Experimental results

Experiments find that Ag has a heat capacity of 25.53 J/(mol K).

Experiments find that V2O3 (R-3c, α-Al2O3 type (trigonal), 298 K) has a heat capacity of 103.6 J/(mol K).

Experiments find that Na (293 K) has a heat capacity of 27.9 J/(mol K).

Experiment gives Ti2AlC (ceramic, 298 K) a heat capacity of 78 J/(mol K).